Q: What elastic constant C13 has been measured for FeSO4(H2O)7 (monoclinic, monoclinic, unique axis along z)?
A: 20.8 GPa.

Task: give the experimental result for Mg (hexagonal).
Answer: elastic constant C13 21.6 GPa

Task: give the experimental result for Mg2SiO4 (forsterite).
Answer: elastic constant C13 68.3 GPa

Q: What elastic constant C13 has been measured for C (P63/mmc, graphite, highly ordered pyrolytic graphite, in air, 298 K)?
A: 15 GPa.

Q: What elastic constant C13 has been measured for Ho (P63/mmc, hcp, 300 K)?
A: 21.5 GPa.

Q: What elastic constant C13 has been measured for ZnS (P63mc, wurtzite, adiabatic, 298 K)?
A: 45.5 GPa.

Task: give the experimental result for ZnS (hexagonal, 298 K).
Answer: elastic constant C13 45.54 GPa

Task: give the experimental result for Sc (hcp, 298 K).
Answer: elastic constant C13 29.4 GPa

Task: give the experimental result for Er.
Answer: elastic constant C13 22.6 GPa

Q: What elastic constant C13 has been measured for Zr (P63/mmc, α, 73 K)?
A: 64.8 GPa.

Q: What elastic constant C13 has been measured for BaTiO3 (tetragonal, constant electric field, 298 K)?
A: 114 GPa.

Q: What elastic constant C13 has been measured for Al2O3 (trigonal)?
A: 111 GPa.

Q: What elastic constant C13 has been measured for Nd (dhcp)?
A: 16.6 GPa.

Task: give the experimental result for Zn (P63/mmc, hcp (Mg type)).
Answer: elastic constant C13 50 GPa

Q: What elastic constant C13 has been measured for La2CuO4 (297 K)?
A: 73 GPa.

Task: give the experimental result for Cd.
Answer: elastic constant C13 37.5 GPa

Q: What elastic constant C13 has been measured for U (α, adiabatic, 298 K)?
A: 21.77 GPa.

Task: give the experimental result for Sn (I41/amd, β, 77 K).
Answer: elastic constant C13 36.42 GPa

Q: What elastic constant C13 has been measured for Mg (P63/mmc, hcp, 298 K)?
A: 21 GPa.

Task: give the experimental result for NH4H2PO4.
Answer: elastic constant C13 20 GPa

Q: What elastic constant C13 has been measured for KAlSi3O8 (monoclinic, unique axis along z)?
A: 44 GPa.

Q: What elastic constant C13 has been measured for Dy (P63/mmc, hcp, 298 K)?
A: 22.3 GPa.

Q: What elastic constant C13 has been measured for Mg (hexagonal)?
A: 20.8 GPa.

Task: give the experimental result for ZnO (film, c-axis-oriented sputtered film on Al2O3, effective constants).
Answer: elastic constant C13 83 GPa

Q: What elastic constant C13 has been measured for La3Ga5.5Nb0.5O14 (langanite)?
A: 102.25 GPa.

Task: give the experimental result for LiTaO3 (trigonal, 293 K).
Answer: elastic constant C13 80 GPa

Q: What elastic constant C13 has been measured for CdS (hexagonal)?
A: 46.38 GPa.

Q: What elastic constant C13 has been measured for Mg1.8Fe0.2SiO4 (olivine, 1500 K)?
A: 59.8 GPa.

Task: give the experimental result for Ca5(PO4)3F (fluoroapatite).
Answer: elastic constant C13 62.2 GPa

Task: give the experimental result for LiNbO3 (R3c, congruent composition).
Answer: elastic constant C13 74.9 GPa

Task: give the experimental result for KAlSi3O8 (feldspar (microcline), monoclinic setting, 298 K).
Answer: elastic constant C13 25.9 GPa

Task: give the experimental result for Dy (P63/mmc, α, hcp, 300 K).
Answer: elastic constant C13 22.1 GPa